Measured properties

Cu25.58In12.96Ga14.1Se47.36 (I-42d, film, chalcopyrite, Se-deficient, vacuum annealed) by measurement -> unit cell a = 5.694 Å, c = 11.312 Å
TiO (Fm-3m, NaCl type, varies with oxygen content) by measurement -> unit cell a = 4.18 Å
Ba(Sr0.33Ta0.67)O3 (hexagonal ordered perovskite) by measurement -> unit cell a = 5.95 Å, c = 7.47 Å
YbInAu2 (Fm-3m, Heusler type, cubic cell doubled relative to CsCl cell, 298 K) by measurement -> unit cell a = 6.86 Å
Nd3(Fe0.93V0.07)29 (polycrystal, monoclinic Nd3(Fe,Ti)29 type) by measurement -> unit cell a = 10.65 Å, b = 8.57 Å, c = 9.74 Å
PbZrO3 (tetragonal perovskite, pseudotetragonal subcell, 298 K) by measurement -> unit cell c = 4.1 Å
TlBa2Ca2Cu3O9 (P4/mmm, Tl-1223) by measurement -> unit cell a = 3.8 Å, c = 15.9 Å
Zr0.91Ce0.09O2 (P42/nmc, polycrystal, tetragonal, nominal composition, coexisting with monoclinic phase, 298 K) by measurement -> unit cell a = 3.622 Å, c = 5.217 Å
Yb (Im-3m, β, A2 (bcc), high-temperature phase) by measurement -> unit cell a = 4.45 Å
SnO2 (P42/mnm, rutile) by measurement -> unit cell a = 4.734 Å, c = 3.185 Å
C60 (orthorhombic 3D polymer, 2D polymer recompressed at 15 GPa, 600 C) by measurement -> unit cell a = 7.86 Å, b = 8.59 Å, c = 12.73 Å
CaGa2 (hexagonal) by measurement -> unit cell a = 4.323 Å, c = 4.323 Å
PrInAu2 (Fm-3m, Heusler type, cubic cell doubled relative to CsCl cell, 298 K) by measurement -> unit cell a = 7.055 Å
Ca0.25Gd0.75F2.75 (hexagonal, phase stable below 1020 C) by measurement -> unit cell a = 6.84 Å, c = 7.03 Å
Ti2O (P-3m1, anti-CdI2 type, 298 K) by measurement -> unit cell a = 2.959 Å
FeSO4(H2O) (powder, szomolnokite) by measurement -> unit cell a = 7.078 Å, b = 7.543 Å, c = 7.61 Å
TbNiAl4 (YNiAl4 type) by measurement -> unit cell a = 4.075 Å, b = 15.24 Å, c = 6.61 Å
Nd (Im-3m, β (bcc), 1141 to 1297 K) by measurement -> unit cell a = 4.13 Å
CoGa (Pm-3m, CsCl type) by measurement -> unit cell a = 2.88 Å
Ce4Fe2Ti3(Si2O7)2O8 (chevkinite, natural mineral, ideal formula) by measurement -> unit cell a = 13.56 Å, b = 5.82 Å, c = 11.21 Å
UO2 (face-centred cubic) by measurement -> unit cell a = 5.467 Å
Ni0.3NbS2 (hexagonal NbS2 subcell, intercalated) by measurement -> unit cell a = 3.28 Å
Ta5Ge3 (P63/mcm, D8_8) by measurement -> unit cell a = 7.581 Å
CsNb2O5F (Fd-3m, powder, pyrochlore-related, 298 K) by measurement -> unit cell a = 10.52 Å
MnFe2(PO4)2(OH)2(H2O)6 (strunzite) by measurement -> unit cell a = 10.228 Å, b = 9.837 Å, c = 7.284 Å
Na2B4O5(OH)4(H2O)2.667 (R32, tincalconite, 108 K) by measurement -> unit cell a = 11.097 Å, c = 21.114 Å
LiZnVO4 (Fd-3m, spinel, high-pressure spinel form) by measurement -> unit cell a = 8.309 Å
GdSeF (P4/nmm, PbFCl type) by measurement -> unit cell a = 3.93 Å, c = 7.08 Å
Fe (γ, fcc, 1253 K) by measurement -> unit cell a = 3.65 Å
RbC8 (KC8 type) by measurement -> unit cell a = 4.94 Å, c = 22.73 Å
Al7Cu16Zr6H3 (Fm-3m, powder, Cu16Mg6Si7 type) by measurement -> unit cell a = 11.952 Å
Na9.7C60 (fcc) by measurement -> unit cell a = 14.59 Å